LaTe is metallic, so its band gap is 0 eV. LaRu₃Si₂ is metallic, so its band gap is 0 eV.